Laboratory data

formula, source, standard entropy [J/(mol K)]
Sr(IO3)2 (298 K), measured, 234
Be3N2 (cubic), measured, 34
Ta2C (298 K), measured, 84
"ZnWO4 (monoclinic, 298 K)", measured, 130
"CoO (rock-salt, 298 K)", measured, 53
"As (R-3m, α-As, 298 K)", measured, 36
CaAl2O4 (orthorhombic), measured, 114
"PbCO3 (cerussite, 298 K)", measured, 131
Na2SO4 (298 K), measured, 146
Fe3Si, measured, 104
"Se (α, 298.15 K)", measured, 42
Dy2(WO4)3 (298 K), measured, 389